Reported measurements

When GaP (zincblende) is measured, the melting point is 1740 K.

Researchers measured HfC and found that its melting point is 4160 K.